In the laboratory, SiC (F-43m, 3C, longitudinal, 45 K) shows an electron mass of 0.68 m_e.